Measured properties

[measured] Y2O3 (300 K): linear thermal expansion coefficient = 6.6 10⁻⁶/K
[measured] Si: linear thermal expansion coefficient = 2.4 10⁻⁶/K
[measured] Fe (commercially pure): linear thermal expansion coefficient = 12 10⁻⁶/K
[measured] Zr (294 to 373 K): linear thermal expansion coefficient = 5.2 10⁻⁶/K
[measured] Al2O3 (in the basal plane, 300 K): linear thermal expansion coefficient = 4.4 10⁻⁶/K
[measured] GaAs (291 to 560 K): linear thermal expansion coefficient = 5.7 10⁻⁶/K
[measured] (Fe0.93Ni0.07)3C (polycrystal, cementite, mean from 293 K to Curie temperature, along b, 293 K): linear thermal expansion coefficient = 7 10⁻⁶/K
[measured] MgO (ceramic, 298 to 473 K): linear thermal expansion coefficient = 12 10⁻⁶/K